Measured properties

H2SeO4 by measurement -> melting point 62 °C
Rb3TiBr6 (congruent) by measurement -> melting point 664 °C